formula	unit cell (measured)
FeS (hexagonal)	a = 3.46 Å